Experimental results

By experiment, one obtains for Fe (Im-3m, α (bcc), 1930s angstrom, probably kX scale, for Fe-Fe, 293 K) a bond length of 2.5 Å. Measurements on Li2O (Fm-3m, anti-fluorite, for Li-O) yield a bond length of 2 Å. By experiment, one obtains for Hg2.9SbF6 (within Hg chain, for Hg-Hg) a bond length of 2.6 Å. Measurements on NaCrSi2O6 (ureyite, mean over octahedral site, for Cr-O) yield a bond length of 2 Å.